Values from experiment

As measured, Lu (hexagonal, 293 K) is found to have a resistivity of 54 μΩ cm. Mg (P63/mmc, hcp, along c, 298 K) was studied experimentally, and its resistivity equals 3.74 μΩ cm.